{"formula": "K3MoCl6 (powder, canted, with weak ferromagnetism)", "source": "measured", "magnetic order": "antiferromagnetic"}
{"formula": "Ag2NiAlF7 (small ferromagnetic component)", "source": "measured", "magnetic order": "antiferromagnetic"}
{"formula": "Y2Co17", "source": "measured", "magnetic order": "ferromagnetic"}
{"formula": "NiPS3 (bulk)", "source": "measured", "magnetic order": "antiferromagnetic"}